Task: give the experimental result for CaP4O11 (at 589 nm, greatest principal value).
Answer: refractive index 1.499